Measured properties

| formula | unit cell, experimental |
|---|---|
| Cu5Zn8 (film, γ, in cold-sprayed Cu-Zn coating, 360 C air) | a = 8.888 Å |
| CuInS2 (I-42d, roquesite) | a = 5.51 Å, c = 11.05 Å |
| Mg0.75Fe0.20Na0.03Ca0.02Mn0.01SiO3 (bridgmanite (orthorhombic perovskite, Pnma setting), natural meteoritic sample) | a = 5.02 Å, b = 6.9 Å, c = 4.81 Å |
| Ca4Mg(UO2)2(CO3)6F2(H2O)17 (albrechtschraufite, triclinic cell) | c = 11.636 Å |
| Ba2In2O5 (brownmillerite) | a = 6.111 Å, b = 16.816 Å, c = 5.992 Å |
| NaYb9(SiO4)6O2 (P63/m, powder, apatite) | a = 9.3 Å, c = 6.661 Å |
| FeGdC (hexagonal) | a = 9.12 Å, c = 5.97 Å |
| Mn72Ga28 (I4/mmm, film, D0_22, epitaxial on Pt-buffered MgO(001), along c) | c = 7.2 Å |
| NiSbS (ullmannite) | a = 5.91 Å |
| Nd1.1Fe3CoB4 ((Fe,Co)-B sublattice subcell of composite structure, 298 K) | c = 3.873 Å |
| Ca10(PO4)6Cl2 (apatite) | a = 9.642 Å, c = 6.764 Å |
| NH4H2AsO4 (H2_2 type) | a = 7.72 Å, c = 7.76 Å |
| NdTl (Pm-3m, CsCl type, 298 K) | a = 3.848 Å |
| Na3AsS3 (P213) | a = 8.573 Å |
| RhVO4 (P42/mnm, C4 (rutile) type) | a = 4.62 Å, c = 2.93 Å |
| Cu(LaTa2O7)2 (powder, layered perovskite, as prepared by ion exchange, uncalcined) | a = 3.888 Å |